With a band gap of 1.72 eV, KEuSiS4 is a semiconductor. For PdSSe, the band gap is 0.65 eV.